Laboratory data

| composition | reflectance [%], measured |
|---|---|
| Bi2S3 (at 546 nm, bismuthinite, approximate, in air, minimum over crystal orientations) | 38 |
| Al (film, at 600 nm, approximate average) | 87 |
| SiO2 (at 10600 nm, quartz, 298 K) | 20 |
| Rh (film, at 200 nm, evaporated film, little aging in air) | 49 |
| Pt (film, at 200 nm) | 27.2 |
| CoFe (wairauite, green light) | 54 |
| Be (film, at 578 nm, evaporated film, possibly containing oxide or nitride) | 43 |
| TlCu7Se4 (at 400 nm, crookesite, R2, natural mineral, polished section) | 37.3 |
| Ag (at 632 nm) | 97 |
| FeO(OH) (Cmc21, at 470 nm, lepidocrocite, γ, minimum over polarisation) | 11.9 |
| AgBi3S5 (C2/m, at 700 nm, pavonite, R1, lower of two polarised values) | 41.6 |
| Ag2S (P21/c, at 580 nm, acanthite) | 29.9 |